- Ho2O2SO4 (powder): monoclinic angle β (measured) 107.33 °
- ZnCl2 (β): monoclinic angle β (measured) 90 °